Measurements on InAs (F-43m, zincblende, approximate value, 300 K) yield a breakdown field of 0.04 MV/cm.

Measurements on SiO2 (amorphous, film, photo-CVD film on InP, deposited at 250 C) yield a breakdown field of 7 MV/cm.

By experiment, one obtains for SiO2 (amorphous, film, ALD film deposited at 400 C) a breakdown field of 4 MV/cm.

By experiment, one obtains for SiO (amorphous, film, evaporated, about 22000 A thick, maximum dielectric strength, 298 K) a breakdown field of 1.97 MV/cm.

Measurements on CdS (298 K) yield a breakdown field of 0.5 MV/cm.

Measurements on ZrO2 (film, 450 nm thick film capacitor) yield a breakdown field of 5.8 MV/cm.

Measurements on TiO2 (film, atomic layer epitaxy, propagating breakdown) yield a breakdown field of 0.2 MV/cm.

By experiment, one obtains for GdScO3 (film, orthorhombic, epitaxial film) a breakdown field of 1.2 MV/cm.

By experiment, one obtains for BeO (ceramic, ceramic of 2.80 g/cm3) a breakdown field of 0.15 MV/cm.

By experiment, one obtains for InP a breakdown field of 0.2 MV/cm.

Measurements on KCl (DC) yield a breakdown field of 1 MV/cm.

By experiment, one obtains for Al2O3 (film, reactively RF sputtered) a breakdown field of 4.5 MV/cm.

Measurements on Ga2O3 (amorphous, film, highest measured) yield a breakdown field of 3.6 MV/cm.

By experiment, one obtains for AlN (P63mc, ceramic, wurtzite, translucent, >99.5% purity) a breakdown field of 0.15 MV/cm.

Measurements on Si (Fd-3m, diamond, doping dependent, 300 K) yield a breakdown field of 0.3 MV/cm.

Measurements on SiC (P63mc, 6H, doping-dependent, along c, 298 K) yield a breakdown field of 3 MV/cm.

By experiment, one obtains for Al2O3 (film, 14 nm MOCVD film on GaN, Ar pre-treated or annealed O2 pre-treated) a breakdown field of 6.1 MV/cm.

By experiment, one obtains for SiO2 (amorphous, film, thermal oxide, density 2.23) a breakdown field of 5.5 MV/cm.

By experiment, one obtains for GaAs (F-43m, zincblende, approximate value, 300 K) a breakdown field of 0.4 MV/cm.

By experiment, one obtains for SiO2 (amorphous, film, TEOS deposition at 700 C) a breakdown field of 10 MV/cm.

Measurements on SiO2 (film, reactively sputtered film) yield a breakdown field of 1.5 MV/cm.

By experiment, one obtains for Al2O3 (film, 25 nm thick film, 298 K) a breakdown field of 8.2 MV/cm.